Experimental results

composition, source, core-level binding energy [eV]
"Yb2Hf2O7 (4f, ionization energy from vacuum level, lower-energy peak, for Hf)", measured, 24.4
"MoO3 (3d3/2, for Mo)", measured, 235.8
"SiO2 (powder, quartz, 2p, referenced to adventitious C 1s 284.8 eV, for Si)", measured, 102.8
"Eu (3p1/2, for Eu)", measured, 1614
"GdTaO4 (4f, ionization energy from vacuum level, main peak, for Gd)", measured, 17.4
"PdCl2 (3d5/2, for Pd)", measured, 338
"Tb (3d3/2, for Tb)", measured, 1278.8
"K2GeF6 (powder, 2p3/2, relative to vacuum, charging-corrected with C 1s = 290.0 eV, for K)", measured, 298.6
"V2O5 (powder, V 2p1/2, for V)", measured, 526
"CrO3 (O 1s, average of database entries, for O)", measured, 530.1
"Al2O3 (film, Al 2p, in mixed corrosion layer on steel, C 1s at 284.8 eV, for Al, 298 K)", measured, 74.7
"Pb (5p1/2, for Pb)", measured, 105
"Te (3d3/2, for Te)", measured, 582.2
"Sm2SrAl2O7 (powder, 1s, component assigned to Sm-O bonds, for O)", measured, 529.5
"Ra (5s, for Ra)", measured, 254
"(NbSe4)3I (3d3/2, Se2(2-) pairs, fitted component, for Se)", measured, 55.36
"Mn2Bi2Te5 (3d3/2, for Te)", measured, 582.7
"WN (film, W 4d5/2, worn surface of TiAlCrN/WN nano-multilayer coating, for W)", measured, 243.1
"CuO (O 1s, average of database entries, for O)", measured, 529.8
"CrO3 (2p3/2, for Cr)", measured, 579.8
"Ho (4d3/2, for Ho)", measured, 164
"Zn (3d5/2, for Zn)", measured, 10
"Fe2O3 (2p3/2, for Fe)", measured, 711.2
"Au (4d5/2 (N5), for Au)", measured, 333.9